Laboratory data

Q: What spontaneous polarisation has been measured for NH4Fe(SO4)2(H2O)12 (phase II, about 2 K below Curie temperature, 60 Hz)?
A: 0.4 μC/cm².

Q: What spontaneous polarisation has been measured for (NH4)2BeF4 (along b, 163 K)?
A: 0.19 μC/cm².

Task: give the experimental result for BaTiO3 (monodomain, listed as remanent polarisation).
Answer: spontaneous polarisation 26 μC/cm²

Q: What spontaneous polarisation has been measured for LiNbO3 (R3c, near-stoichiometric composition, along c)?
A: 62 μC/cm².

Q: What spontaneous polarisation has been measured for Ba2.7Sr2.3Nb10O30 (tungsten bronze type, 373 K)?
A: 17 μC/cm².

Q: What spontaneous polarisation has been measured for LiTaO3?
A: 50 μC/cm².

Task: give the experimental result for KNbO3 (at the Curie point, 708 K).
Answer: spontaneous polarisation 26 μC/cm²

Q: What spontaneous polarisation has been measured for BiFeO3 (R3c, approximate, pseudocubic direction, film and single crystal, along [111], 298 K)?
A: 100 μC/cm².

Q: What spontaneous polarisation has been measured for KNbO3 (at the Curie point)?
A: 26 μC/cm².

Q: What spontaneous polarisation has been measured for KH2PO4?
A: 4.8 μC/cm².

Task: give the experimental result for CuInP2S6 (monoclinic layered, bulk crystal, out-of-plane polarisation, 298 K).
Answer: spontaneous polarisation 3.01 μC/cm²

Task: give the experimental result for KNbO3 (along c, 691 K).
Answer: spontaneous polarisation 26 μC/cm²

Task: give the experimental result for RbTiOPO4.
Answer: spontaneous polarisation 19.8 μC/cm²

Task: give the experimental result for PbTiO3 (tetragonal perovskite).
Answer: spontaneous polarisation 81 μC/cm²

Q: What spontaneous polarisation has been measured for BaTiO3 (perovskite, saturation polarisation, 296 K)?
A: 26 μC/cm².

Task: give the experimental result for KH2PO4 (below Curie point).
Answer: spontaneous polarisation 5 μC/cm²

Task: give the experimental result for KTiOAsO4.
Answer: spontaneous polarisation 36 μC/cm²

Task: give the experimental result for Pb(Mn0.02Nb0.04Zr0.4888Ti0.4512)O3 (film, perovskite, saturation polarisation from loop at 1 kHz, polycrystalline film).
Answer: spontaneous polarisation 40 μC/cm²

Task: give the experimental result for BaNiF4.
Answer: spontaneous polarisation 6.7 μC/cm²

Q: What spontaneous polarisation has been measured for PbZr0.52Ti0.48O3 (film, polycrystalline sputtered film, nominal target composition)?
A: 21.6 μC/cm².

Task: give the experimental result for KH2PO4 (temperature not clearly stated, along c).
Answer: spontaneous polarisation 4.75 μC/cm²

Task: give the experimental result for SbSI (maximum).
Answer: spontaneous polarisation 25 μC/cm²

Q: What spontaneous polarisation has been measured for K4Os(CN)6(H2O)3 (227 K)?
A: 3.5 μC/cm².

Q: What spontaneous polarisation has been measured for Pb(Sc0.5Ta0.5)O3 (maximum value at low temperature, well ordered B-site cations after long annealing)?
A: 23 μC/cm².

Task: give the experimental result for Sr0.9893Ca0.0107TiO3 (rms value derived from birefringence, extrapolated to 0 K, along [110]).
Answer: spontaneous polarisation 2.94 μC/cm²

Task: give the experimental result for K3Li2Nb5O15 (tungsten bronze, approximate).
Answer: spontaneous polarisation 22 μC/cm²

Q: What spontaneous polarisation has been measured for Bi0.2Pb0.8Fe0.2Zr0.8O3 (ceramic, saturation polarisation, at 100 kHz)?
A: 4 μC/cm².

Q: What spontaneous polarisation has been measured for LiTaO3 (congruent-grown)?
A: 50 μC/cm².

Q: What spontaneous polarisation has been measured for YMnO3 (film, orthorhombic perovskite, saturation polarisation, along a)?
A: 0.8 μC/cm².

Q: What spontaneous polarisation has been measured for Bi4Ti3O12 (bismuth layer structure (m=3), along a)?
A: 46 μC/cm².

Q: What spontaneous polarisation has been measured for KH2PO4 (ferroelectric phase below Tc, approximate, along c)?
A: 5 μC/cm².

Q: What spontaneous polarisation has been measured for PbTiO3 (P4mm, tetragonal perovskite, along c, 298 K)?
A: 75 μC/cm².